Laboratory data

In the laboratory, YMnO3 (film, hexagonal, (11-21)-oriented film on Si(111)) shows a Néel temperature of 70 K.
According to lab measurements, V2O3 (first-order, coincides with metal-insulator and corundum-monoclinic transition) has a Néel temperature of 168 K.
According to lab measurements, EuPd2Ge (Pnma, Fe3C type) has a Néel temperature of 6.5 K.
In the laboratory, Mn (γ, metastable phase) shows a Néel temperature of 450 K.
According to lab measurements, LuMn2Si2 has a Néel temperature of 464 K.
In the laboratory, PdF2 (P42/mnm, rutile) shows a Néel temperature of 217 K.
In the laboratory, Na2IrCl6(H2O)6 (approximate) shows a Néel temperature of 4.1 K.
According to lab measurements, USb has a Néel temperature of 213 K.